composition	unit cell (lab-measured)
Pb3Mn3TeP2O14 (trigonal)	a = 8.465 Å
Ni3S4 (Fd-3m)	a = 9.48 Å
TiSb	a = 4.07 Å, c = 6.306 Å
Zn0.6Ge0.4Mn2O4 (Fd-3m, cubic spinel)	a = 8.5 Å
NdNiSn (TiNiSi type)	a = 7.395 Å, b = 4.541 Å, c = 7.69 Å
Pd3P0.99 (cementite type (D0_11), composition originally given as Pd3P0.95, later corrected)	a = 5.947 Å, b = 7.451 Å, c = 5.17 Å
SiO2 (α-quartz)	a = 4.903 Å, c = 5.393 Å
CuMnO2 (crednerite)	a = 5.592 Å
CaBe0.75Si1.25 (P6/mmm, powder, AlB2 type)	a = 3.934 Å, c = 4.376 Å
Na0.64WO3	a = 3.834 Å
NaFeGe2O6 (powder, pyroxene, monoclinic C2/c, 300 K)	a = 10.008 Å, b = 8.948 Å, c = 5.523 Å
OsSi2 (film, β, nanocrystalline sputtered film on Si, annealed)	a = 10.2 Å, b = 8.25 Å
B (R-3m, β-rhombohedral, hexagonal axes)	a = 10.944 Å
NiAs (P63/mmc, B8)	a = 3.617 Å, c = 5.038 Å
CeB6 (Pm-3m, cubic)	a = 4.129 Å
Mn4Al2(CO3)(OH)12(H2O)3 (P6322, charmarite-2H)	a = 10.985 Å, c = 15.1 Å